## AlAs (at 1300 nm)
Measured results
refractive index: 2.9

## Mg6Cr2(OH)16Cl2(H2O)4 (at 589 nm, woodallite, along c)
Measured results
refractive index: 1.535

## HIO3 (at 632.8 nm, α, least principal value)
Measured results
refractive index: 1.84

## CaTiSiO5 (at 589 nm)
Measured results
refractive index: 1.9

## NaAlSi2O6 (at 589 nm, jadeite, single value for birefringent crystal)
Measured results
refractive index: 1.66

## KNbO3 (at 488 nm, orthorhombic, along b, 298 K)
Measured results
refractive index: 2.419

## Sb (at 589 nm, rhombohedral)
Measured results
refractive index: 3.04

## LiAlSiO4 (at 589 nm, orthorhombic, middle principal value)
Measured results
refractive index: 1.578

## Na2Cu(SO4)2(H2O)2 (at 589 nm, least principal value)
Measured results
refractive index: 1.544

## K2Pt(NO2)2Cl4 (isomer with NO2 trans to Cl, least principal value)
Measured results
refractive index: 1.708

## Y2O3 (at 589 nm, cubic)
Measured results
refractive index: 1.91

## Mn4AsSi3O12(OH) (P21/c, tiragalloite, white light, greatest principal value)
Measured results
refractive index: 1.76

## CdSe (bulk)
Measured results
refractive index: 2.65

## YPO4 (I41/amd, at 589 nm, xenotime, along c)
Measured results
refractive index: 1.82

## Sc2O3 (Ia-3, at 300 nm, cubic)
Measured results
refractive index: 2

## Si3N4 (amorphous, film, at 633 nm, magnetron sputtered at 100 C)
Measured results
refractive index: 2.1